When MnBi4Te7 is measured, the Néel temperature is 13 K.
Researchers measured FeO (fcc) and found that its Néel temperature is 185 K.
Researchers measured ErFeO3 (perovskite, rare-earth sublattice ordering, not Fe) and found that its Néel temperature is 3.9 K.
When Fe1.5Co0.5SiS4 (Pnma, olivine) is measured, the Néel temperature is 128 K.
Researchers measured Nd1.85Ce0.15CuO4 (as-grown, not reduced; approximate) and found that its Néel temperature is 30 K.
When PrBa2Cu2.7Fe0.3O6.9 (tetragonal, Cu(2) site order, Fe-doped sample) is measured, the Néel temperature is 325 K.
When CePtGa (Pnma, TiNiSi type) is measured, the Néel temperature is 3.2 K.
Researchers measured ErAl and found that its Néel temperature is 13 K.
When VI2 (upper of two magnetic transitions) is measured, the Néel temperature is 16 K.
Researchers measured Gd0.1Y0.9 and found that its Néel temperature is 59 K.
Researchers measured Na2NiAlF7 (powder) and found that its Néel temperature is 11 K.
Researchers measured Tb2O2S (hexagonal) and found that its Néel temperature is 7.7 K.
Researchers measured PuBi and found that its Néel temperature is 65 K.
Researchers measured BiFeO3 (G-type antiferromagnet) and found that its Néel temperature is 630 K.
When GdIn3 (bulk) is measured, the Néel temperature is 45 K.
When Fe2O3 (R-3c, α, corundum) is measured, the Néel temperature is 963 K.